{"formula": "CuS (P63/mmc, covellite)", "source": "experimental", "density [g/cm³]": 4.68}
{"formula": "Ba2In2Si3O10S (orthorhombic)", "source": "experimental", "density [g/cm³]": 4.837}
{"formula": "Sn (α (cubic), 293 K)", "source": "experimental", "density [g/cm³]": 5.75}
{"formula": "NaN3 (293 K)", "source": "experimental", "density [g/cm³]": 1.846}
{"formula": "Ba(OH)2 (orthorhombic, 298 K)", "source": "experimental", "density [g/cm³]": 4.5}
{"formula": "Si3N4 (α)", "source": "experimental", "density [g/cm³]": 3.169}
{"formula": "U2Ni2Si7 (Cmmm, powder)", "source": "experimental", "density [g/cm³]": 7.92}
{"formula": "MgHPO4(H2O)3 (newberyite)", "source": "experimental", "density [g/cm³]": 2.13}
{"formula": "NaAl11O17 (β-Al2O3 type)", "source": "experimental", "density [g/cm³]": 3.23}
{"formula": "Rh5B4 (hexagonal, theoretical density)", "source": "experimental", "density [g/cm³]": 9.6}
{"formula": "Ba", "source": "experimental", "density [g/cm³]": 3.63}
{"formula": "UO2TeO3 (Pbcm, schmitterite)", "source": "experimental", "density [g/cm³]": 6.878}
{"formula": "Fe3O4 (magnetite, synthetic)", "source": "experimental", "density [g/cm³]": 5.2}
{"formula": "CoSO4(H2O)7 (288 to 298 K)", "source": "experimental", "density [g/cm³]": 1.95}
{"formula": "Cu (specific gravity relative to water at 4 C)", "source": "experimental", "density [g/cm³]": 8.96}
{"formula": "LiN3", "source": "experimental", "density [g/cm³]": 1.8}
{"formula": "CdS (sphalerite)", "source": "experimental", "density [g/cm³]": 4.82}
{"formula": "Na2SO4 (thenardite)", "source": "experimental", "density [g/cm³]": 2.67}
{"formula": "NaAlSi3O8 (albite, typical average for mineral)", "source": "experimental", "density [g/cm³]": 2.62}
{"formula": "B (298 K)", "source": "experimental", "density [g/cm³]": 2.342}
{"formula": "CsEuGeS4 (orthorhombic, X-ray density)", "source": "experimental", "density [g/cm³]": 4.173}
{"formula": "ThO2 (Fm-3m, fluorite, 298 K)", "source": "experimental", "density [g/cm³]": 10.001}
{"formula": "Ni3S2 (R32, heazlewoodite)", "source": "experimental", "density [g/cm³]": 5.82}
{"formula": "Se (gray, 293 K)", "source": "experimental", "density [g/cm³]": 4.792}